Measured properties

compound & method & unit cell \\
\hline
Rb2Mn3S4 (orthorhombic, Cs2Mn3S4 type) & experiment & b = 11.21 Å, c = 13.66 Å \\
SiO2 (tridymite) & experiment & a = 9.88 Å, b = 17.1 Å, c = 16.3 Å \\
Tl2Ba2CaCu2O8 (tetragonal) & experiment & a = 3.85 Å, c = 29.32 Å \\
Ho(Ti0.5W0.5)O4 (I41/a, scheelite) & experiment & a = 5.12 Å, c = 11 Å \\
Y3Ni (Al3Ni (Fe3C) type, orthorhombic) & experiment & a = 6.92 Å, b = 9.49 Å, c = 6.36 Å \\
Rh3Si2 (P63/mmc, NiAs type) & experiment & a = 3.95 Å, c = 5.05 Å \\
LiC6 (stage 1) & experiment & c = 3.74 Å \\
Sr(Zn0.33Ta0.67)O3 (hexagonal ordered Ba(Sr0.33Ta0.67)O3 type perovskite) & experiment & a = 5.66 Å, c = 6.95 Å \\
Pb4SeBr6 (orthorhombic, alternative axis setting with b and c interchanged) & experiment & a = 4.36 Å, b = 9.72 Å, c = 15.78 Å \\
EuTb2S4 (I-43d, Th3P4 type) & experiment & a = 8.46 Å \\
Al4(P4O12)3 (I-43d, cubic, Al4(P4O12)3 type) & experiment & a = 13.73 Å \\
YBa2Cu3O7 (polycrystal, oxygen content 7-δ) & experiment & a = 3.82 Å, b = 3.89 Å, c = 11.67 Å \\
Ca2ZnSi2O7 (melilite type, tetragonal) & experiment & a = 7.87 Å, c = 5.01 Å \\
TiO2 (brookite, 553 K) & experiment & a = 9.18 Å, b = 5.46 Å, c = 5.15 Å \\
Sm4Bi3 & experiment & a = 9.81 Å \\
Ta3AlC2 (P63/mmc) & experiment & a = 3.09 Å, c = 19.16 Å \\